Reported measurements

Bi4Ti3O12 (orthorhombic) was studied experimentally, and its density equals 7.85 g/cm³. Se (P3121, trigonal (metallic, gray), X-ray density, 293 K) was studied experimentally, and its density equals 4.807 g/cm³. SiO2 (P6222, high (β) quartz, high-temperature form) was studied experimentally, and its density equals 2.53 g/cm³. As measured, NaSbO3 (R-3, brizziite) is found to have a density of 4.82 g/cm³. Bi2Mo2O9 (I-4m2, β, tetragonal) was studied experimentally, and its density equals 6.61 g/cm³. As measured, C (Fd-3m, diamond, natural type IIA) is found to have a density of 3.515 g/cm³. As measured, FeO (Fm-3m, wüstite, rock-salt) is found to have a density of 5.5 g/cm³. As measured, UMo5O18(H2O)5 (mourite) is found to have a density of 4.12 g/cm³.